Experimental results

compound, source, Schottky barrier for electrons [eV]
"Si ((100) face, n-type, polycrystalline contact, with TiSi2)", experimental, 0.6
"Si (graphene contact on flat n-type Si, zero bias, ideality factor 3.9, interfacial insulating layer likely, with C)", experimental, 0.52
"GaAs (n-type, highest reported value, with Fe, 300 K)", experimental, 0.84
"GaAs (I-V or photoemission, electron-beam deposited Pt, lowest reported, with Pt)", experimental, 0.65
"GaAs (n-type, with Au, 300 K)", experimental, 0.86
"SiC (P63mc, (000-1) face, 4H, n-type, C face, with Ni, 300 K)", experimental, 1.6
"In0.52Al0.48As (n-type, with Ti)", experimental, 0.59
"GaAs (1.2 ML Ga interlayer between Sb and n-GaAs, annealed at 250 C, with Sb)", experimental, 0.95
"SiC (P63mc, (000-1) face, 6H, n-type, C face, with Ni, 300 K)", experimental, 1.76
"Si ((111) face, 1-2 Å V deposited at room temperature on cleaved (2x1) surface, with V)", experimental, 0.67
"GaAs ((100) face, n-type, clean surface, with Cu)", experimental, 0.85
"Si ((111) face, n-type, cleaved surface, with Cu)", experimental, 0.79
"ZnO ((0001) face, Zn-terminated, n-type, with Pd)", experimental, 0.68
"ZnO (film, (11-20) face, n-type, MOCVD epitaxial film, with Ag, 298 K)", experimental, 0.89
"SiO2 (amorphous, film, with Au)", experimental, 4.2
"Ge (n-type, vacuum-cleaved surface, with Al, 300 K)", experimental, 0.48